Q: What density has been measured for Mn0.6Zn0.3Fe2.1O4?
A: 5.1 g/cm³.

Q: What density has been measured for MnS (298 K)?
A: 4.05 g/cm³.

Q: What density has been measured for Au (from specific gravity)?
A: 19.3 g/cm³.

Q: What density has been measured for CdGa2S4 (tetragonal chalcopyrite type, calculated from lattice parameters)?
A: 4.032 g/cm³.

Task: give the experimental result for S (alpha, 293 K).
Answer: density 2.08 g/cm³

Q: What density has been measured for RbO2 (I4/mmm, tetragonal C11a)?
A: 3.05 g/cm³.

Q: What density has been measured for Rh2S5?
A: 4.92 g/cm³.

Q: What density has been measured for Zr3Si2?
A: 5.86 g/cm³.

Q: What density has been measured for Rh2O3 (Pbcn, high-pressure orthorhombic)?
A: 8.35 g/cm³.

Task: give the experimental result for OsAs2 (Pnnm, marcasite, from X-ray cell).
Answer: density 11.19 g/cm³

Task: give the experimental result for FeVO4.
Answer: density 3.68 g/cm³

Task: give the experimental result for NbSi2 (P6422, CrSi2 type).
Answer: density 5.65 g/cm³

Q: What density has been measured for Al (298 K)?
A: 2.697 g/cm³.

Task: give the experimental result for PuNbO4 (monoclinic).
Answer: density 8.29 g/cm³

Q: What density has been measured for Cu2ZnSiSe4 (orthorhombic, calculated from lattice parameters)?
A: 5.25 g/cm³.

Q: What density has been measured for BeO (pore-free)?
A: 3 g/cm³.